Laboratory data

| composition | density [g/cm³], experimental |
|---|---|
| Cu2(OH)3Cl (paratacamite, natural, Sierra Gorda, Chile) | 3.74 |
| Cd (printed as specific gravity) | 8.65 |
| PrSi (Pnma, FeB type, X-ray density) | 5.84 |
| HgPb2 (body-centred tetragonal, X-ray density) | 12.1 |
| SiO (amorphous, film, evaporated at 1050 C, 300 K) | 1.97 |
| Pu (α, monoclinic) | 19.84 |
| Ti (Im-3m, beta, from indirect measurements, 1158 K) | 4.35 |
| Fe2O3 (R-3c, hematite, given as specific gravity) | 5.2 |
| Al2O3 (ceramic, bulk density of ceramic product) | 3.97 |
| VCl3 | 2.87 |
| Ca2Co(AsO4)2(H2O)2 (β-roselite, measured specific gravity) | 3.71 |
| Al2O3 (R-3c, corundum, natural ruby, Burma) | 3.996 |